Experimental results

[measured] Co2VAl (Fm-3m, L2_1): magnetic order = ferromagnetic
[measured] AlDyNi: magnetic order = ferromagnetic
[measured] Cr (cubic, sinusoidal): magnetic order = antiferromagnetic
[measured] SrCuO2 (one-dimensional chain antiferromagnet): magnetic order = antiferromagnetic
[measured] NpBe13: magnetic order = antiferromagnetic
[measured] GdCuSi: magnetic order = ferromagnetic
[measured] EuTiO3 (cubic perovskite, G-type): magnetic order = antiferromagnetic
[measured] Mn3Si (cubic, complicated antiferromagnetic structure): magnetic order = antiferromagnetic
[measured] La0.5Ca0.5Mn0.9Cu0.1O3: magnetic order = antiferromagnetic
[measured] FeCl2(H2O)2: magnetic order = antiferromagnetic
[measured] ErMo6S8 (Chevrel phase): magnetic order = antiferromagnetic
[measured] Cs3C60 (fcc, ambient pressure): magnetic order = antiferromagnetic
[measured] CoCO3 (R-3c, calcite): magnetic order = antiferromagnetic
[measured] NaCoF3 (Pnma, G type): magnetic order = antiferromagnetic
[measured] Ho0.7Dy0.3Ni2B2C: magnetic order = antiferromagnetic
[measured] Y2.75Ce0.25Fe4.75Co0.25O12 (Ia-3d, film, garnet, as grown, (110) film on Gd3Ga5O12): magnetic order = ferrimagnetic
[measured] Ca2MnO4 (K2NiF4 type): magnetic order = antiferromagnetic
[measured] La0.9Ce0.1Fe12B6: magnetic order = antiferromagnetic
[measured] KMnF3 (perovskite, canted below 81 K): magnetic order = antiferromagnetic
[measured] NdNi2Si2 (modulated structure): magnetic order = antiferromagnetic
[measured] Gd (at low temperatures): magnetic order = ferromagnetic
[measured] CePtSn (Pnma, TiNiSi type): magnetic order = antiferromagnetic
[measured] Cr2Ge2Te6 (2D thin layers): magnetic order = ferromagnetic
[measured] SrCoO3 (perovskite): magnetic order = ferromagnetic
[measured] Mn3O4 (tetragonal spinel): magnetic order = ferrimagnetic
[measured] LaCrO3 (Pnma, orthorhombic, G-type): magnetic order = antiferromagnetic
[measured] CrF3 (rhombohedral, G-type): magnetic order = antiferromagnetic
[measured] Fe2NiSe4 (C2/m, powder, Cr3S4 type, collinear): magnetic order = ferrimagnetic
[measured] UAuSn (P63/mmc, CaIn2 type): magnetic order = antiferromagnetic
[measured] Ni3B2O6: magnetic order = antiferromagnetic
[measured] Ga0.989Mn0.011As (film, 20 nm film on GaAs(100), in-plane magnetic anisotropy, 4.2 K): magnetic order = ferromagnetic
[measured] Fe0.78Ni0.22 (film, bcc, transformed from fcc by Ga ion irradiation): magnetic order = ferromagnetic